composition, source, superconducting temperature [K]
"K2CsC60 (Fm-3m, fcc)", experimental, 24
"Tl0.6Pb0.2Bi0.2Sr1.8Ba0.2Ca2Cu3O9 (P4/mmm, ceramic, Tl-1223, annealed in O2 at 860 C, diamagnetic onset, nominal composition)", experimental, 122
UNi2Al3, experimental, 1.1
"FeSe0.5Te0.5 (bulk, approximate)", experimental, 14
LuRh4B4 (approximate), experimental, 12
"Bi2Sr2CaCu2O8.01 (ceramic, Bi-2212)", experimental, 83
"La1.6Sr0.4CaCu2O6 (polycrystal, annealed in 20 atm oxygen, highest observed)", experimental, 60
Mo (bcc), experimental, 0.95
"Nb3Rh (Pm-3n, A15)", experimental, 2.64
"Tl2Ba2CuO5.996 (Tl-2201, tetragonal, sample with Tc 73 K)", experimental, 73
GdBa2Cu3O7 (approximate onset), experimental, 90
Ba0.55K0.45Fe2As2 (122-type), experimental, 32
"Nd1.85Ce0.15CuO4 (T', approximate, maximum of dome)", experimental, 24
"La1.92Sr0.08CuO4 (orthorhombic, excess oxygen, hole concentration 0.15, prepared in 1 bar O2)", experimental, 35
Sc3Rh (only about a quarter of sample superconducting), experimental, 0.88
"NbN (film, about 5 nm thick film, approximate value)", experimental, 12